[experimental] Ti (Im-3m, β (bcc), high-temperature range of non-Arrhenius data, single-process fit, for Ni, 1673 to 1923 K): activation energy of diffusion = 38.2 kcal/mol
[experimental] Ge (for Pb): activation energy of diffusion = 82.8 kcal/mol
[experimental] Fe0.971Si0.029 (polycrystal, for Fe, 1240 to 1689 K): activation energy of diffusion = 52.2 kcal/mol
[experimental] MgO (self-diffusion, for O, 1523 to 2073 K): activation energy of diffusion = 62.4 kcal/mol
[experimental] Fe (γ, 2.0 at% C, for C, 1023 to 1573 K): activation energy of diffusion = 34.5 kcal/mol
[experimental] ZrC (reactive diffusion forming the carbide, for C, 2273 to 3073 K): activation energy of diffusion = 78.7 kcal/mol
[experimental] Rh0.6W0.4 (interdiffusion, for Rh, 1573 to 2073 K): activation energy of diffusion = 41.7 kcal/mol
[experimental] Si (for P, 1453 to 1603 K): activation energy of diffusion = 68.3 kcal/mol
[experimental] Co (for Co): activation energy of diffusion = 67.7 kcal/mol
[experimental] Mg2SiO4 (forsterite, Fe-Mg interdiffusion, high-temperature regime, for Fe, along c, 1398 to 1473 K): activation energy of diffusion = 61.1 kcal/mol
[experimental] Pr (polycrystal, α, for Ag, 883 to 1003 K): activation energy of diffusion = 25.4 kcal/mol
[experimental] Ti (polycrystal, β, for Co, 1173 to 1873 K): activation energy of diffusion = 30.6 kcal/mol